Laboratory data

According to lab measurements, DyGaSe3 (orthorhombic) has a unit cell of a = 15.93 Å, b = 7.03 Å, c = 3.9 Å.
According to lab measurements, FeS2 (Pa-3, pyrite, natural mineral) has a unit cell of a = 5.411 Å.
In the laboratory, MnZn13 (ξ, monoclinic) shows a unit cell of b = 7.6 Å, c = 5.1 Å.
In the laboratory, (NH4)2Sc2UMo12O42(H2O)26 shows a unit cell of a = 12 Å, b = 12.23 Å, c = 13.001 Å.
In the laboratory, Na6C60 (fcc) shows a unit cell of a = 14.25 Å.
According to lab measurements, Zn2SiO4 (willemite, phenacite type) has a unit cell of a = 13.94 Å, c = 9.309 Å.
According to lab measurements, PbCu2(SeO3)3 (triclinic) has a unit cell of a = 7.813 Å, b = 9.116 Å, c = 12.57 Å.
According to lab measurements, MgSiO3 (orthorhombic perovskite) has a unit cell of c = 6.916 Å.